Experimental results

compound & method & band gap [eV] \\
\hline
CuInSe2 (exciton ground-state line plus exciton binding energy; Se-annealed, photoluminescence, 4.2 K) & experiment & 1.05 \\
BC2N (indirect, high-resolution EELS) & experiment & 2.1 \\